Measured properties

| composition | spontaneous polarisation [μC/cm²], lab-measured |
|---|---|
| YMnO3 (P63cm, hexagonal, bulk, along c) | 5 |